{"formula": "CoFeF5(H2O)2 (Fe3+ site, for Fe, 80 K)", "source": "measured", "quadrupole splitting [mm/s]": 0.52}
{"formula": "RbFeF3 (powder, site II, stress-free, for Fe, 55 K)", "source": "measured", "quadrupole splitting [mm/s]": 1.4}
{"formula": "Fe5Zn21 (F-43m, gamma-1, site A, nominal composition, for Fe)", "source": "measured", "quadrupole splitting [mm/s]": 0.079}
{"formula": "IrO2 (for Ir)", "source": "measured", "quadrupole splitting [mm/s]": 2.7}